{"formula": "Fe (at 590 nm, mean reflectance)", "source": "lab-measured", "reflectance [%]": 59}
{"formula": "Cu (at 589 nm, largest of several measurements, 300 K)", "source": "lab-measured", "reflectance [%]": 76}
{"formula": "V2O3 (R-3c, at 589 nm, karelianite, corundum type, natural mineral with about 4% Fe2O3)", "source": "lab-measured", "reflectance [%]": 17.8}
{"formula": "Ni (at 9000 nm, electrolytic, polished)", "source": "lab-measured", "reflectance [%]": 95.6}
{"formula": "NiAs2 (at 625 nm, pararammelsbergite, mean of measurements, unpolarised light, polished ore section)", "source": "lab-measured", "reflectance [%]": 59.5}
{"formula": "Cr (at 308 nm)", "source": "lab-measured", "reflectance [%]": 65.1}
{"formula": "Ga (at 589 nm, derived from measured n and k)", "source": "lab-measured", "reflectance [%]": 71}
{"formula": "Au0.451Ag0.549 (at 541 nm, 600 fine)", "source": "lab-measured", "reflectance [%]": 88}
{"formula": "CaFe3Si2O8(OH) (at 640 nm, ilvaite, R2, maximum for polarised light)", "source": "lab-measured", "reflectance [%]": 9.8}
{"formula": "Fe (at 508 nm)", "source": "lab-measured", "reflectance [%]": 55}
{"formula": "Cr (at 1500 nm, 25 deg incidence, bright metal surface, 298 K)", "source": "lab-measured", "reflectance [%]": 66}
{"formula": "Ag3AuSe2 (I4132, at 400 nm, fischesserite)", "source": "lab-measured", "reflectance [%]": 33.4}
{"formula": "MgO (Fm-3m, at 3000 nm, periclase, polished surface)", "source": "lab-measured", "reflectance [%]": 5}
{"formula": "Nb (at 400 nm, polished, rms roughness 0.19 um, 298 K)", "source": "lab-measured", "reflectance [%]": 46.7}
{"formula": "Ag (film, at 589 nm, evaporated on quartz, 293 K)", "source": "lab-measured", "reflectance [%]": 95}
{"formula": "Mg (at 630 nm)", "source": "lab-measured", "reflectance [%]": 93.5}
{"formula": "Pt (at 188 nm)", "source": "lab-measured", "reflectance [%]": 35}
{"formula": "Cu2Pd3Se4 (P21/c, at 546 nm, jagueite, R1, in air)", "source": "lab-measured", "reflectance [%]": 44.1}
{"formula": "Au (film, at 220 nm, freshly evaporated mirror coating, normal incidence)", "source": "lab-measured", "reflectance [%]": 27.5}
{"formula": "Fe2O3 (at 546 nm, hematite, R1, maximum for polarised light, in air)", "source": "lab-measured", "reflectance [%]": 30}
{"formula": "Fe3S4 (Fd-3m, at 640 nm, greigite)", "source": "lab-measured", "reflectance [%]": 37.1}
{"formula": "Sb (R-3m, at 580 nm, antimony, rhombohedral, R1, lower of two polarisations)", "source": "lab-measured", "reflectance [%]": 69}
{"formula": "Pd2Sn (Pnma, at 580 nm, paolovite, R2 polarisation, natural mineral)", "source": "lab-measured", "reflectance [%]": 55.4}
{"formula": "Cd (at 518 nm)", "source": "lab-measured", "reflectance [%]": 72.5}